Laboratory data

Measurements on Si (1e+17 carriers per cm³, doping 1e17 per cm3) yield an electron mobility of 700 cm²/(V s).